Measured properties

- Cs2TaCl6 (298 K): formation enthalpy (lab-measured) -1710 kJ/mol
- Ce2O3 (hexagonal, 298.15 K): formation enthalpy (lab-measured) -1800 kJ/mol
- ZnS (298.16 K): formation enthalpy (lab-measured) -203 kJ/mol
- SnS2 (CdI2 type, 298 K): formation enthalpy (lab-measured) -167 kJ/mol
- PbBr2 (298 K): formation enthalpy (lab-measured) -276 kJ/mol
- NiAl (solid alloy from solid Ni and Al, 298 K): formation enthalpy (lab-measured) -118 kJ/mol
- C60 (fcc fullerite): formation enthalpy (lab-measured) 2280 kJ/mol
- KCl: formation enthalpy (lab-measured) -435 kJ/mol